| composition | unit cell, experimental |
|---|---|
| Ti3Cu (L1a) | a = 4.16 Å, c = 3.59 Å |